Values from experiment

Experiments find that BaHgS2 (orthorhombic) has a unit cell of a = 4.21 Å, b = 14.38 Å, c = 7.33 Å.
Experiments find that Mn (cubic, 298 K) has a unit cell of a = 8.89 Å.
Experiment gives Yb (Fm-3m, fcc) a unit cell of a = 5.47 Å.
Experiments find that Sm (P63/mmc, hcp-4 (dhcp), 298 K) has a unit cell of a = 3.618 Å, c = 11.66 Å.
Experiment gives NaMnPO4 (maricite type, Pmnb setting) a unit cell of a = 6.904 Å, b = 9.088 Å, c = 5.113 Å.
Experiments find that Sr6Co5O15 (R32, defect 2H-BaNiO3 type) has a unit cell of a = 9.481 Å, c = 12.435 Å.
Experiment gives K4MnBr6 (R-3c, powder, K4CdCl6 type) a unit cell of a = 12.68 Å, c = 15.53 Å.
Experiment gives TlBa2Ca3Cu4O11 (P4/mmm) a unit cell of a = 3.85 Å, c = 19.01 Å.
Experiment gives BaCa4Si16O36(OH)2(H2O)10 (macdonaldite) a unit cell of a = 14.06 Å, b = 23.52 Å, c = 13.08 Å.
Experiments find that CaAl2(Al2Si2O10)(OH)2 (margarite) has a unit cell of a = 5.14 Å.
Experiment gives LiFeO2 (I41/amd, LiFeO2 type) a unit cell of a = 4.057 Å.
Experiment gives InAsF6 (rhombohedral, 200 K) a unit cell of a = 7.503 Å, c = 7.747 Å.